Laboratory data

Experiments find that CdTe (F-43m, film, zinc blende, Ag-doped, highest doping, spray-pyrolysed polycrystalline film, optical transmittance) has an optical gap of 1.47 eV.